Experimental results

- FeS2 (pyrite, for Fe-S): bond length (measured) 2.26 Å
- CaCO3 (Pnma, aragonite, mean of 9 distances, for Ca-O): bond length (measured) 2.528 Å